Laboratory data

## SiO2 (quartz, mineral, from specific gravity)
Experimental results
density: 2.7 g/cm³

## Al (polycrystal, hard-drawn, 293 K)
Experimental results
density: 2.695 g/cm³